composition, source, resistivity [μΩ cm]
"Sc (residual resistivity subtracted, 80 K)", lab-measured, 8